Reported measurements

- KHSO4 (mean S-O to non-hydroxyl oxygen, for S-O): bond length (measured) 1.451 Å
- FeF2 (distorted rutile, two shorter Fe-F bonds, for Fe-F): bond length (measured) 1.98 Å
- VOBr2 (Immm, powder, for V-O): bond length (measured) 1.92 Å
- ErAs (Fm-3m, NaCl type (B1), for Er-As): bond length (measured) 2.867 Å
- Fe2Mo3O8 (P63mc, kamiokite, within triangular Mo clusters, for Mo-Mo): bond length (measured) 2.5326 Å
- Th2N2Bi (I4/mmm, U2N2Sb type, body-centered tetragonal, for Th-N): bond length (measured) 2.41 Å
- LiAlSi2O6 (spodumene (clinopyroxene), mean of 6 bonds, M2 site, for Li-O): bond length (measured) 2.211 Å
- GaAs (sphalerite, for Ga-As): bond length (measured) 2.45 Å
- Fe (Fm-3m, fcc, for Fe-Fe, 1223 K): bond length (measured) 2.585 Å
- Gd2Br2C2 (for C-C): bond length (measured) 1.28 Å
- CeNi5Sn (P63/mmc, for Ce-Sn): bond length (measured) 3.21 Å
- CaFe0.06Ti0.94O3 (Pnma, powder, distorted perovskite, in ac plane, Fe/Ti mixed site, for Fe-O): bond length (measured) 1.952 Å
- Tb (P63/mmc, hcp, for Tb-Tb, 298 K): bond length (measured) 3.525 Å
- NiZr (crystalline compound, shortest Ni-Zr distance, for Ni-Zr): bond length (measured) 2.66 Å
- BaSn(PO4)2 (C2/m, yavapaiite type, shortest of several distances, for P-O, 298 K): bond length (measured) 1.504 Å
- (SeOCl2)2SnCl4 (short bond, for Se-Cl): bond length (measured) 2.13 Å